MgSiO3 (bridgmanite) by measurement -> shear modulus 184.2 GPa
MgAl2O4 (Fd-3m, spinel, Hill average from single-crystal elastic constants, 298 K) by measurement -> shear modulus 108 GPa
Nb (Im-3m, polycrystal, bcc, 298 K) by measurement -> shear modulus 37.5 GPa
As2S3 (amorphous) by measurement -> shear modulus 6.48 GPa